Measured properties

KBr (Fm-3m, rock salt) | lab-measured | unit cell a = 6.599 Å
Bi2Sr2Ca0.7Y0.3Cu2O8.30 (orthorhombic) | lab-measured | unit cell a = 5.41 Å, b = 5.425 Å, c = 30.619 Å
FeB (B27 type) | lab-measured | unit cell a = 5.51 Å, b = 2.95 Å, c = 4.06 Å
K4Pt2(P2O5H2)4Cl(H2O)3 (P4/mbm) | lab-measured | unit cell a = 13.249 Å, c = 8.146 Å
Fe2SiO4 (fayalite) | lab-measured | unit cell a = 4.818 Å, b = 10.471 Å
In (body-centred tetragonal) | lab-measured | unit cell a = 3.251 Å, c = 4.947 Å
Be (hexagonal) | lab-measured | unit cell a = 2.29 Å
TiP2O7 (K6_1) | lab-measured | unit cell a = 7.8 Å
CaSO4 (anhydrite, 299 K) | lab-measured | unit cell a = 6.238 Å, b = 6.991 Å, c = 6.996 Å
U (γ, cI2, above 772 °C) | lab-measured | unit cell a = 3.524 Å
Mn(HSO4)2 | lab-measured | unit cell a = 5.51 Å, b = 8.4 Å, c = 8.23 Å
CaAl2Si2O8 (anorthite) | lab-measured | unit cell a = 8.176 Å, b = 12.872 Å, c = 14.183 Å
Si (Ia-3, Si-III (BC8), metastable, recovered to ambient pressure) | lab-measured | unit cell a = 6.636 Å
LuF3 (powder, YF3 type) | lab-measured | unit cell a = 6.15 Å, b = 6.762 Å, c = 4.468 Å
LuFe0.85Co0.15O3 (powder, perovskite) | lab-measured | unit cell a = 5.198 Å, b = 5.537 Å, c = 7.524 Å
Nd0.5Ba0.5CoO3 (powder) | lab-measured | unit cell a = 11.71 Å, b = 11.678 Å, c = 7.613 Å
MgAl2O4 (Fd-3m, spinel, 299 K) | lab-measured | unit cell a = 8.08 Å
BaNiY2O5 | lab-measured | unit cell a = 3.761 Å, b = 5.763 Å, c = 11.317 Å
In0.2Co4Sb12 (polycrystal, filled skutterudite, 298 K) | lab-measured | unit cell a = 9.053 Å
Na2Al2Si3O10 (metanatrolite, dehydrated natrolite, 723 K) | lab-measured | unit cell a = 16.58 Å, b = 17.43 Å, c = 6.46 Å
ZnO (hexagonal) | lab-measured | unit cell a = 3.25 Å, c = 5.21 Å
Pb0.5Fe3(SO4)2(OH)6 (alunite type) | lab-measured | unit cell c = 16.83 Å
AgTlPbAs2S5 (hatchite, triclinic) | lab-measured | unit cell a = 9.27 Å
SrF2 (Fm-3m, C1 (fluorite or antifluorite type)) | lab-measured | unit cell a = 5.782 Å
KNH2 (P4/nmm, tetragonal) | lab-measured | unit cell a = 4.285 Å, c = 6.183 Å
NbO (impurity phase in deposited Nb3Ge) | lab-measured | unit cell a = 4.21 Å
EuF2 (PbCl2 type, high-pressure form) | lab-measured | unit cell a = 7.435 Å, b = 6.324 Å, c = 3.803 Å
TiO2 (I41/amd, anatase, C-centred cell with 8 formula units) | lab-measured | unit cell a = 5.36 Å, c = 9.53 Å
Ca10(SiO4)3(SO4)3Cl2 (P63/m, ellestadite-Cl) | lab-measured | unit cell a = 9.677 Å, c = 6.859 Å
LiFeMnO4 (spinel) | lab-measured | unit cell a = 8.26 Å
ZnLiAs (C1) | lab-measured | unit cell a = 5.91 Å
FeTe2 (marcasite) | lab-measured | unit cell b = 6.26 Å, c = 3.85 Å